Reported measurements

BaAl2Nd2B12O25 (P6mm, calculated from X-ray cell) by measurement -> density 3.72 g/cm³
HfBe13 (cubic, theoretical density) by measurement -> density 3.93 g/cm³
BiOBr by measurement -> density 8.1 g/cm³
CaSO4(H2O)2 (C2/c, gypsum, fine-grained natural sample) by measurement -> density 2.3 g/cm³